{"formula": "Sc2Cl2C (P-3m1, 1T, for Sc-C)", "source": "lab-measured", "bond length [Å]": 2.308}
{"formula": "Na2CuF4 (distorted Na2MnCl4 type, 4 short bonds of distorted octahedron, for Cu-F)", "source": "lab-measured", "bond length [Å]": 1.91}